According to lab measurements, CaCO3(H2O)6 (ikaite) has a unit cell of a = 8.87 Å, b = 8.23 Å, c = 11.02 Å. According to lab measurements, Pd5As2 (trigonal polytype, c = 96.2 A) has a unit cell of c = 96.2 Å.